Measured properties

Ni (technically pure, 298 K) | experimental | heat capacity 26 J/(mol K)
NiTiO3 (R-3, 298 K) | experimental | heat capacity 99 J/(mol K)